Mn (approximate) by measurement -> melting point 1517 K
Be (P63/mmc, hcp) by measurement -> melting point 1560 K
HCl (II) by measurement -> melting point 158.91 K
Au (ITS-90 freezing point at 1 atm) by measurement -> melting point 1337.3 K
B4C (R-3m, rhombohedral) by measurement -> melting point 2723 K
TlF by measurement -> melting point 595.4 K
Tl9BiTe6 (tetragonal) by measurement -> melting point 813 K
S (P21/c, α-S9, monoclinic) by measurement -> melting point 336 K
PbI2 (P-3m1, hexagonal, layered) by measurement -> melting point 681 K
LiF (cubic) by measurement -> melting point 1122 K
Co by measurement -> melting point 1760 K
Zr (bcc) by measurement -> melting point 2128 K
TiMn2 (P63/mmc, C14 Laves) by measurement -> melting point 1598 K
Rb (Im-3m, bcc) by measurement -> melting point 312.2 K
TeCl2 by measurement -> melting point 481.15 K
BeO (solid-2) by measurement -> melting point 2820 K